{"formula": "Ni (0 K)", "source": "experimental", "saturation magnetisation [T]": 0.652}
{"formula": "Fe72Si18C10 (amorphous, film)", "source": "experimental", "saturation magnetisation [T]": 1.6}